Laboratory data

Sc2O3 by measurement -> formation enthalpy -1905 kJ/mol
Mg48Si34O85(OH)62 (antigorite, 298.15 K) by measurement -> formation enthalpy -71425 kJ/mol
BN (hexagonal (graphite-like)) by measurement -> formation enthalpy -254 kJ/mol
CoCl2(H2O)6 (monoclinic) by measurement -> formation enthalpy -2113 kJ/mol
NH2OH(HCl) (solid, 298 K) by measurement -> formation enthalpy -318 kJ/mol